Experimental results

Au (fcc, 273 K) by measurement -> density 19.32 g/cm³
Na4K2Ca2(Al6Si6O24)(SO4)Cl2 (microsommite) by measurement -> density 2.37 g/cm³
Hg6Cl3O(OH) (Ia-3d, eglestonite) by measurement -> density 8.65 g/cm³
Zr (Im-3m, β (bcc), 1136 K) by measurement -> density 6.36 g/cm³